Reported measurements

Task: give the experimental result for CsBr (Pm-3m, powder, CsCl type, 301 K).
Answer: density 4.459 g/cm³

Q: What density has been measured for MoB2?
A: 7.988 g/cm³.

Task: give the experimental result for RbH2AsO4.
Answer: density 3.28 g/cm³

Task: give the experimental result for Cd3PCl3 (P-3, powder, trigonal).
Answer: density 4.4 g/cm³

Task: give the experimental result for Cu (polycrystal, hard-drawn wire).
Answer: density 8.89 g/cm³

Task: give the experimental result for CsAl(SO4)2(H2O)12.
Answer: density 1.999 g/cm³

Q: What density has been measured for CaMn2O4 (marokite, measured specific gravity)?
A: 4.64 g/cm³.

Q: What density has been measured for Ca2MnAl2(SiO4)(Si2O7)O(OH) (P21/m, piemontite)?
A: 3.4 g/cm³.

Q: What density has been measured for Np (orthorhombic P, 298 K)?
A: 20.5 g/cm³.

Task: give the experimental result for CaS (oldhamite).
Answer: density 2.56 g/cm³

Q: What density has been measured for HgI2 (α, tetragonal, red, 293 K)?
A: 6.36 g/cm³.

Task: give the experimental result for CaAl2Si2O7(OH)2(H2O) (Cmcm, lawsonite, from unit cell).
Answer: density 3.088 g/cm³

Task: give the experimental result for NbVAlTi (bcc).
Answer: density 5.59 g/cm³

Q: What density has been measured for ZnS (F-43m, zinc blende)?
A: 4.08 g/cm³.

Task: give the experimental result for S (crystallised).
Answer: density 2.07 g/cm³

Q: What density has been measured for S (rhombic, 288 to 298 K)?
A: 2.07 g/cm³.